Experimental results

TbB6 | measured | density 5.36 g/cm³